Task: give the experimental result for Lu (P63/mmc, hcp, annealed).
Answer: Vickers hardness 77 kgf/mm²

Q: What Vickers hardness has been measured for Ti0.710V0.171Al0.119 (β, quenched from beta field, composition converted from nominal wt%)?
A: 255 kgf/mm².

Q: What Vickers hardness has been measured for SiC (298 K)?
A: 3600 kgf/mm².

Task: give the experimental result for Pt2FeNi (P4/mmm, ferronickelplatinum, 50 g load).
Answer: Vickers hardness 481 kgf/mm²